CrSi is metallic, so its gap is 0 eV.

The gap of Na4MgSi2Se6 is around 2.85 eV.

How wide is the gap in Ru2Si3 (orthorhombic)? It's approximately 1.08 eV.

IrSi3Th is a metal, with no gap.

The gap of SiC (α) (3.0 eV) is narrower than that of Na6Si3S8O (3.57 eV).